Measured properties

Measurements on P (black phosphorus, axis 1 armchair) yield an elastic constant C11 of 55 GPa.

By experiment, one obtains for InAs (195 K) an elastic constant C11 of 88 GPa.

Measurements on Cs (Im-3m, bcc, 78 K) yield an elastic constant C11 of 2.5 GPa.

Measurements on TlBr (cubic, 120 K) yield an elastic constant C11 of 42 GPa.

Measurements on CsCl (Pm-3m, CsCl type, 298 K) yield an elastic constant C11 of 37 GPa.

Measurements on LiF (cubic, 298 K) yield an elastic constant C11 of 112 GPa.

By experiment, one obtains for Cs (0 K) an elastic constant C11 of 2.5 GPa.

By experiment, one obtains for SiO2 (quartz, 293 K) an elastic constant C11 of 87 GPa.

By experiment, one obtains for Co (hexagonal, 298 K) an elastic constant C11 of 307 GPa.

By experiment, one obtains for NaCl (rocksalt, adiabatic) an elastic constant C11 of 47 GPa.

Measurements on Sb (trigonal, 298 K) yield an elastic constant C11 of 101 GPa.

By experiment, one obtains for CdS (greenockite, 298 K) an elastic constant C11 of 86 GPa.

By experiment, one obtains for InAs (cubic, 298 K) an elastic constant C11 of 83 GPa.

By experiment, one obtains for Ge (293 K) an elastic constant C11 of 129 GPa.

By experiment, one obtains for KBr (adiabatic) an elastic constant C11 of 35 GPa.

By experiment, one obtains for Ne (fcc, 6 K) an elastic constant C11 of 1.6 GPa.

By experiment, one obtains for GaSb (F-43m, zincblende, 300 K) an elastic constant C11 of 88 GPa.

By experiment, one obtains for Zn (hexagonal) an elastic constant C11 of 163 GPa.

Measurements on TiO2 (P42/mnm, rutile) yield an elastic constant C11 of 267 GPa.

Measurements on CdS (P63mc, wurtzite, isothermal) yield an elastic constant C11 of 81 GPa.

Measurements on Ca3Al2Si3O12 (grossular garnet, 1350 K) yield an elastic constant C11 of 279 GPa.

By experiment, one obtains for KI (Fm-3m, rock salt) an elastic constant C11 of 27 GPa.

By experiment, one obtains for Cu (cubic, 298 K) an elastic constant C11 of 169 GPa.

By experiment, one obtains for Pu (δ (fcc), stabilised with small amount of Ga, 298 K) an elastic constant C11 of 35 GPa.

Measurements on Al (fcc, adiabatic, 300 K) yield an elastic constant C11 of 106 GPa.

By experiment, one obtains for Pd (Fm-3m, fcc) an elastic constant C11 of 234 GPa.

By experiment, one obtains for C (Fd-3m, diamond, type I, 300 K) an elastic constant C11 of 1080 GPa.

Measurements on Pb (298 K) yield an elastic constant C11 of 49 GPa.

Measurements on Pb(Mg0.3333Nb0.6667)0.67Ti0.33O3 (constant electric field, poled) yield an elastic constant C11 of 115 GPa.

Measurements on Mo (Im-3m, bcc, 300 K) yield an elastic constant C11 of 463 GPa.

By experiment, one obtains for Mg1.82Fe0.18SiO4 (Fd-3m, ringwoodite, anhydrous) an elastic constant C11 of 329 GPa.

By experiment, one obtains for NaCl (298 K) an elastic constant C11 of 46 GPa.